Values from experiment

Experiments find that CeFe4Sb12 (filled skutterudite, Curie law fit below 15 K only, for Ce) has an effective paramagnetic moment of 1.5 μB.

Experiment gives Gd2Fe3Si5 (P4/mnc, Sc2Fe3Si5 type, for Gd) an effective paramagnetic moment of 7.8 μB.

Experiments find that GdCu2 (orthorhombic, for Gd) has an effective paramagnetic moment of 8.4 μB.

Experiment gives CrB2 (for Cr, 100 to 600 K) an effective paramagnetic moment of 2.07 μB.